Measured properties

## W0.752Re0.248 (W-25 wt% Re)
Lab-measured results
resistivity: 27.43 μΩ cm

## Al (at 0 or 20 C, not specified which)
Lab-measured results
resistivity: 2.83 μΩ cm

## TiGe (298 K)
Lab-measured results
resistivity: 152.2 μΩ cm

## Ca70Al28Ag2 (amorphous, metallic glass)
Lab-measured results
resistivity: 245 μΩ cm